Table 2. Band gap of some solids
Material	$E_g$ (eV)
CaHg5	0
CaB6	1.0